Researchers measured GaN (Mg+N implanted, gyrotron anneal only, at Matano plane, for Mg, 1773 K) and found that its diffusion coefficient is 2e-12 cm²/s.
Researchers measured Mg (P63/mmc, hcp, for Mg, in the basal plane, 738 K) and found that its diffusion coefficient is 3.75e-10 cm²/s.
When Li7Sn3 (chemical diffusion coefficient (not self-diffusion), maximum within phase's composition range, for Li, 688 K) is measured, the diffusion coefficient is 4.1e-05 cm²/s.
When GaAs (Zn-doped, for Sn, 1123 K) is measured, the diffusion coefficient is 3.5e-14 cm²/s.
When Al0.47Ni0.18Fe0.35 (bcc, main ternary interdiffusion coefficient, Fe solvent-fixed frame, for Ni, 1277 K) is measured, the diffusion coefficient is 1.6e-11 cm²/s.
Researchers measured Se (trigonal, for Se, in the basal plane, 490 K) and found that its diffusion coefficient is 6.5e-13 cm²/s.
When Si (for Cu, 1123 K) is measured, the diffusion coefficient is 4e-05 cm²/s.
Researchers measured GaAs (film, MOCVD layer during growth, for Cr, 873 K) and found that its diffusion coefficient is 7e-15 cm²/s.